Measurements on ZrMn3.2 (P63/mmc, MgZn2 type) yield a unit cell of a = 4.988 Å, c = 8.2 Å.
By experiment, one obtains for Kr (fcc, 4 K) a unit cell of a = 5.64 Å.
By experiment, one obtains for Na9(SiW9O34H)(H2O)23 a unit cell of a = 13.166 Å, b = 12.609 Å, c = 18.35 Å.
Measurements on UAl1.08Fe0.92 (P63/mmc, MgZn2 type (C14)) yield a unit cell of a = 5.23 Å, c = 8.18 Å.
Measurements on Ge0.9988Sn0.0012 yield a unit cell of a = 5.657 Å.
By experiment, one obtains for Mn68.9Ni28.8Sn2.3 (powder, fcc γ, as-prepared, secondary phase in Mn50Ni40Sn10, 298 K) a unit cell of a = 3.724 Å.
By experiment, one obtains for ZnMnO3 (R-3, ilmenite, 298 K) a unit cell of a = 4.965 Å, c = 13.8 Å.
By experiment, one obtains for Ho7Co6Sn23 (P-3m1) a unit cell of a = 9.617 Å, c = 9.821 Å.
By experiment, one obtains for Li (Im-3m, bcc, 78 K) a unit cell of a = 3.49 Å.
Measurements on Mg3BN3 (hexagonal, Mg3BN3(I), low-pressure phase) yield a unit cell of a = 3.542 Å.
By experiment, one obtains for Mo2N (powder, hexagonal α-Mo2C type) a unit cell of a = 3.012 Å, c = 4.735 Å.
By experiment, one obtains for Hg4GeS6 (low-temperature, monoclinic) a unit cell of c = 12.347 Å.
Measurements on ThAl2 (P6/mmm, C32) yield a unit cell of a = 4.412 Å, c = 4.173 Å.
Measurements on Mn2Dy8(SiO4)6O2 (P63/m, apatite) yield a unit cell of a = 9.33 Å, c = 6.71 Å.
By experiment, one obtains for Sr(Co0.33Sb0.67)O3 ((NH4)3FeF6 type ordered perovskite) a unit cell of a = 7.99 Å.
Measurements on Ca0.67Pt3B2 (hexagonal Ba0.67Pt3B2 type) yield a unit cell of a = 5.989 Å, c = 5.127 Å.
Measurements on PbS2 (P-3m1, CdI2 type (C6), synthesized under high pressure) yield a unit cell of a = 3.89 Å, c = 5.91 Å.
Measurements on Pt2Ga3 (P-3m1, Ni2Al3 type) yield a unit cell of a = 4.23 Å, c = 5.18 Å.
Measurements on Mn5Ge3 (P63/mcm, powder, D8_8 type, 298 K) yield a unit cell of a = 7.206 Å, c = 5.04 Å.
By experiment, one obtains for HfMo2O8 (powder, monoclinic (β)) a unit cell of a = 11.426 Å, b = 7.91 Å, c = 7.446 Å.
By experiment, one obtains for Ba(Cu0.5W0.5)O3 (tetragonal perovskite) a unit cell of a = 7.88 Å, c = 8.61 Å.
Measurements on VSi2 (hexagonal) yield a unit cell of a = 4.571 Å.
By experiment, one obtains for B50N2 (P42/nnm, α-tetragonal boron type) a unit cell of a = 8.646 Å, c = 5.127 Å.
Measurements on YFe10.8Ti1.2 (I4/mmm, ThMn12 type) yield a unit cell of a = 8.509 Å, c = 4.789 Å.